Experiments find that Ca2UO2(CO3)3(H2O)11 (Aea2, at 589 nm, liebigite, middle principal value) has a refractive index of 1.502.

Experiments find that Al2(SO4)(OH)4(H2O)7 (P21/c, at 589 nm, aluminite, middle principal value) has a refractive index of 1.464.